Measured properties

According to lab measurements, CuWO4 (film, polycrystalline, annealed at 500 C in argon) has an optical gap of 2.2 eV.